Reported measurements

[lab-measured] Sb2S3: melting point = 555 °C
[lab-measured] BeF2: melting point = 545 °C
[lab-measured] V (Im-3m, bcc): melting point = 1929 °C
[lab-measured] Cu2HgSiS4 (orthorhombic, incongruent): melting point = 859 °C